Measured properties

Mg (2p1/2, relative to Fermi level, for Mg) by measurement -> core-level binding energy 49.6 eV
Ga (M2 (3p1/2), for Ga) by measurement -> core-level binding energy 107 eV
Lu (5p1/2, for Lu) by measurement -> core-level binding energy 33.7 eV